Values from experiment

- Ti (500 K): linear thermal expansion coefficient (experimental) 9.9 10⁻⁶/K
- V2O5 (orthorhombic, along a, 298 to 873 K): linear thermal expansion coefficient (experimental) 2 10⁻⁶/K